By experiment, one obtains for Na4P2O7 a melting point of 990 °C.

Measurements on KHS (approximate) yield a melting point of 455 °C.

By experiment, one obtains for RbTiCl4 a melting point of 800 °C.

By experiment, one obtains for Ta2Be17 a melting point of 1980 °C.

By experiment, one obtains for Pd0.895Ru0.105 a melting point of 1580 °C.

Measurements on NO (P21/c) yield a melting point of -164 °C.

Measurements on As2S3 (orpiment) yield a melting point of 315 °C.

By experiment, one obtains for SrF2 (cubic) a melting point of 1450 °C.

Measurements on Se yield a melting point of 220 °C.

By experiment, one obtains for Sm(NO3)3(H2O)6 (triclinic) a melting point of 78 °C.

Measurements on Cu2O (Pn-3m, cubic) yield a melting point of 1240 °C.

Measurements on Mn3Pr2(NO3)12(H2O)24 (R-3, incongruent, transition to lower hydrate) yield a melting point of 81 °C.